- TiO2 (P42/mnm, at 266 nm, rutile, bulk, in the basal plane, 298 K): refractive index (measured) 2.4
- UO2(TeO3) (Pca21, at 589 nm, schmitterite, middle principal value): refractive index (measured) 2.05
- KBO2 (at 589 nm, hexagonal, in the basal plane): refractive index (measured) 1.526
- BaTiO3 (tetragonal, point group 4mm, along c, 303 K): refractive index (measured) 2.365